Q: What Néel temperature has been measured for KMn0.933Co0.067F3?
A: 93 K.

Q: What Néel temperature has been measured for Cr3Se4 (C2/m)?
A: 80 K.

Q: What Néel temperature has been measured for Fe2Te3O9 (Pnma)?
A: 34 K.

Q: What Néel temperature has been measured for EuFe2As2 (Fe spin density wave transition, approximate)?
A: 200 K.

Task: give the experimental result for FeWO4 (ferberite).
Answer: Néel temperature 76 K

Task: give the experimental result for NaMnF3.
Answer: Néel temperature 60 K

Q: What Néel temperature has been measured for UAgCu4?
A: 18 K.

Q: What Néel temperature has been measured for LaFeO3 (bulk)?
A: 740 K.

Q: What Néel temperature has been measured for Fe7Si8O22(OH)2 (amphibole (grunerite))?
A: 45 K.

Task: give the experimental result for Rb2MnF4 (I4/mmm, K2NiF4 type).
Answer: Néel temperature 38.5 K

Task: give the experimental result for Pb2Sr2Tb0.5Ca0.5Cu3O8 (Tb ordering, approximate, for Tb).
Answer: Néel temperature 4 K

Task: give the experimental result for RbMnF3.
Answer: Néel temperature 82.9 K

Task: give the experimental result for Gd0.99S1.05.
Answer: Néel temperature 45 K

Task: give the experimental result for LaFeAsO.
Answer: Néel temperature 134 K

Q: What Néel temperature has been measured for MnI2 (P-3m1, CdI2 type, helimagnetic order)?
A: 3.4 K.

Task: give the experimental result for LiCuVO4 (Imma, helical incommensurate order).
Answer: Néel temperature 2.4 K

Task: give the experimental result for Dy (P63/mmc, hcp).
Answer: Néel temperature 176 K

Task: give the experimental result for EuFe2As2 (ThCr2Si2 type, Fe-sublattice magnetic/structural transition, not Eu order; residual resistivity ratio 7).
Answer: Néel temperature 190 K

Q: What Néel temperature has been measured for Cs3CoCl5 (tetragonal)?
A: 0.52 K.

Q: What Néel temperature has been measured for La2CuO4 (orthorhombic, stoichiometric, approximate)?
A: 300 K.

Task: give the experimental result for YMnO3 (hexagonal).
Answer: Néel temperature 75 K

Task: give the experimental result for CeRuSn2.85 (Sn-deficient CeRuSn3).
Answer: Néel temperature 4 K

Task: give the experimental result for DyRu2Ge2.
Answer: Néel temperature 22 K

Task: give the experimental result for Eu (Im-3m, polycrystal, bcc).
Answer: Néel temperature 91 K

Q: What Néel temperature has been measured for HoMn0.8Cr0.2O3 (Pnma, orthorhombic GdFeO3 type, lower of two Néel temperatures (Mn/Cr and Ho moments order separately))?
A: 13 K.

Task: give the experimental result for HoBa2Cu3O7 (rare-earth moment ordering; oxygen content 7-x).
Answer: Néel temperature 0.17 K

Task: give the experimental result for HoCu2Si2 (I4/mmm, ThCr2Si2 type).
Answer: Néel temperature 7.7 K

Q: What Néel temperature has been measured for NdNiO3?
A: 195 K.

Task: give the experimental result for HoRhSi (Pnma, TiNiSi type, higher of two listed temperatures).
Answer: Néel temperature 11 K

Q: What Néel temperature has been measured for FeGe2?
A: 285 K.

Q: What Néel temperature has been measured for Dy (P63/mmc, hcp, to helical state)?
A: 179 K.

Q: What Néel temperature has been measured for KMnF3 (Pm-3m, polycrystal, cubic perovskite)?
A: 88 K.